Measured properties

By experiment, one obtains for Tb0.6Dy0.4Al2 a Curie-Weiss temperature of 88 K.

Measurements on NiS2 yield a Curie-Weiss temperature of -1500 K.